compound	exciton binding energy (measured) [eV]
MoSe2 (two-dimensional (atomically thin) crystal, not bulk)	0.6
ZnP2 (black modification (type 2), Rydberg constant of D exciton series, E perpendicular to c, 2 K)	0.042